composition & method & linear thermal expansion coefficient [10⁻⁶/K] \\
\hline
UO2 (298 to 2023 K) & experiment & 11.15 \\
TaC0.99 (Fm-3m, B1, 298 K) & experiment & 6.3 \\
SiO2 (amorphous, fused silica) & experiment & 0.7 \\
La2NiO4 (Ruddlesden-Popper, 298 to 1173 K) & experiment & 13.8 \\
Al2O3 (R-3c, α, along c, 293 to 1073 K) & experiment & 8.11 \\
ZnS (polycrystal, standard CVD) & experiment & 7.85 \\
Ti (273 to 373 K) & experiment & 8.3 \\
BeO (polycrystal, 298 to 773 K) & experiment & 7.59 \\